Si (extrinsic n-type, doped with 1E20 cm-3 P, for Co, 973 K) by measurement -> diffusion coefficient 2e-09 cm²/s